Measured properties

composition	resistivity (measured) [μΩ cm]
YBa2Cu3O7 (film, epitaxial film, in the basal plane, 100 K)	78
Sb (polycrystal, ideal (residual part subtracted), 273 K)	37.6
Au (Fm-3m, fcc (A1), 273 K)	2.06
Cu (>99.95% pure, oxygen free, 293 K)	1.71
Au0.2648Pd0.7352 (293 K)	25.23
Fe (purified, 99.98% Fe)	9.71
Ir (fcc, 273 K)	4.71
Tl (P63/mmc, hcp, 273 K)	16.2
Re (hexagonal, 300 K)	18
Ni (Fm-3m, cubic, bulk)	7.1
Cu0.1402Ni0.8598 (400 K)	31.38
Pd0.703Ag0.297 (formula converted from nominal weight percent)	40
Zn (residual resistivity subtracted, 200 K)	3.8
Pt (commercially pure, 298 K)	10.6
Bi2.2Sr1.8Ca1.05Cu1.8705Li0.2795O8 (in the basal plane, 125 K)	135
Rh (373 K)	6.2
Cu (fcc, 273 K)	1.68
Pt (100 K)	2.804
C (graphite, conductivity, intrinsic, in the basal plane, 298 K)	38.5
Ag (electrical conductivity, approximate, 298 K)	1.61
Pb (Fm-3m, fcc, limit for highest purity, annealed, 273 K)	19.3
Ta (film, β, deposited film, may depend on deposition, 293 K)	150
Ag (99.99% pure, zero field, 293 K)	1.7
Mg (195 K)	2.97